Measurements on CaF2 yield a heat of fusion of 29.3 kJ/mol.

By experiment, one obtains for Ti a heat of fusion of 15.1 kJ/mol.

Measurements on LaF3 yield a heat of fusion of 55.9 kJ/mol.

By experiment, one obtains for NH3 (solid) a heat of fusion of 5.756 kJ/mol.

By experiment, one obtains for O3 (solid) a heat of fusion of 2.1 kJ/mol.

Measurements on WCl5 (monoclinic) yield a heat of fusion of 20.92 kJ/mol.

Measurements on NaOH yield a heat of fusion of 6.693 kJ/mol.

Measurements on Sb4O6 yield a heat of fusion of 110.11 kJ/mol.

Measurements on NiAl (cubic) yield a heat of fusion of 62.8 kJ/mol.

By experiment, one obtains for Li3AlF6 (epsilon) a heat of fusion of 86.2 kJ/mol.

Measurements on BaO yield a heat of fusion of 61.5 kJ/mol.

By experiment, one obtains for GdF3 a heat of fusion of 52.4 kJ/mol.

Measurements on CdSO4 (orthorhombic) yield a heat of fusion of 20.084 kJ/mol.

By experiment, one obtains for Zn (P63/mmc, hcp) a heat of fusion of 7 kJ/mol.

Measurements on NaF yield a heat of fusion of 33.4 kJ/mol.

Measurements on Sn (white) yield a heat of fusion of 7.173 kJ/mol.

Measurements on H2S yield a heat of fusion of 2.38 kJ/mol.

Measurements on LiNbO3 (trigonal) yield a heat of fusion of 70.88 kJ/mol.

By experiment, one obtains for KNO2 a heat of fusion of 17 kJ/mol.

By experiment, one obtains for Mo a heat of fusion of 37.48 kJ/mol.

By experiment, one obtains for Br2 (solid) a heat of fusion of 10.5 kJ/mol.

By experiment, one obtains for Li2CO3 a heat of fusion of 45 kJ/mol.

Measurements on Kr (Fm-3m, fcc) yield a heat of fusion of 1.63 kJ/mol.

By experiment, one obtains for EuCl3 a heat of fusion of 50.3 kJ/mol.